Values from experiment

In the laboratory, KCl shows an elastic constant C44 of 6.42 GPa.

According to lab measurements, MgO(Al2O3)2.61 (spinel) has an elastic constant C44 of 158 GPa.

According to lab measurements, Nd (hexagonal, 298 K) has an elastic constant C44 of 15 GPa.

According to lab measurements, Ti0.9064Cr0.0936 (β (bcc), brine quenched) has an elastic constant C44 of 42.7 GPa.

According to lab measurements, Ti (P63/mmc, hcp, 4 K) has an elastic constant C44 of 51 GPa.

In the laboratory, Ca shows an elastic constant C44 of 16 GPa.

In the laboratory, Cd (P63/mmc, hcp, 300 K) shows an elastic constant C44 of 20.25 GPa.

In the laboratory, InSb (F-43m, zincblende, adiabatic, 298 K) shows an elastic constant C44 of 30.19 GPa.

In the laboratory, Th (200 K) shows an elastic constant C44 of 49.6 GPa.

In the laboratory, Fe (Im-3m, bcc, 298 K) shows an elastic constant C44 of 116 GPa.

In the laboratory, Be (hexagonal) shows an elastic constant C44 of 165.5 GPa.

According to lab measurements, LiIn (293 K) has an elastic constant C44 of 26.66 GPa.